Measured properties

Experiment gives Dy0.7Er0.3Al2 a Curie temperature of 45 K.
Experiments find that CeGa2 (hexagonal, antiferromagnetic between 8.2 and 11.4 K) has a Curie temperature of 8.2 K.
Experiments find that MnV2O4 (Fd-3m, spinel) has a Curie temperature of 56 K.
Experiments find that Mn0.9Li0.1Se (Fm-3m, NaCl(B1) type, approximate; ferromagnetic only down to 70 K) has a Curie temperature of 110 K.
Experiments find that GdCo12B6 has a Curie temperature of 158 K.
Experiment gives GdNi5 a Curie temperature of 31 K.
Experiment gives Ho0.5Pr0.5Al2 (in a field of 19 kOe) a Curie temperature of 40 K.
Experiments find that Tm2Co7B3 has a Curie temperature of 325 K.
Experiment gives SmCo3B2 a Curie temperature of 40 K.
Experiments find that MnCr1.8Al0.2O4 (Fd-3m, spinel) has a Curie temperature of 53 K.
Experiments find that Fe7Se8 (NiAs type) has a Curie temperature of 448 K.
Experiments find that Fe0.009Pt0.991 has a Curie temperature of 5.4 K.